{"formula": "Na2CO3(H2O)10 (298.15 K)", "source": "experimental", "standard entropy [J/(mol K)]": 562.7}
{"formula": "PbSnSb4S8 (298 K)", "source": "experimental", "standard entropy [J/(mol K)]": 531.1}
{"formula": "ErCl3 (C2/m, monoclinic, AlCl3 type, 298 K)", "source": "experimental", "standard entropy [J/(mol K)]": 175.1}
{"formula": "NH4I", "source": "experimental", "standard entropy [J/(mol K)]": 113}
{"formula": "Ni2P (hexagonal, 298 K)", "source": "experimental", "standard entropy [J/(mol K)]": 77.4}
{"formula": "BeO (solid-1, 298 K)", "source": "experimental", "standard entropy [J/(mol K)]": 14.142}
{"formula": "Li2SO4 (P21/c, α, monoclinic, 298.15 K)", "source": "experimental", "standard entropy [J/(mol K)]": 113.95}
{"formula": "AgAsSe2 (298 K)", "source": "experimental", "standard entropy [J/(mol K)]": 167}
{"formula": "W (Im-3m, bcc, 298 K)", "source": "experimental", "standard entropy [J/(mol K)]": 32.78}
{"formula": "WC (298 K)", "source": "experimental", "standard entropy [J/(mol K)]": 32.38}
{"formula": "TeO2 (tetragonal, 298 K)", "source": "experimental", "standard entropy [J/(mol K)]": 70.1}
{"formula": "CaAl4O7 (grossite, 298 K)", "source": "experimental", "standard entropy [J/(mol K)]": 177.82}
{"formula": "AgF", "source": "experimental", "standard entropy [J/(mol K)]": 83.72}
{"formula": "ThS (298 K)", "source": "experimental", "standard entropy [J/(mol K)]": 70.6}
{"formula": "Ca10(PO4)6(OH)2 (hydroxylapatite, natural, 298 K)", "source": "experimental", "standard entropy [J/(mol K)]": 780.7}
{"formula": "Ce2S3 (cubic, 298 K)", "source": "experimental", "standard entropy [J/(mol K)]": 180.3}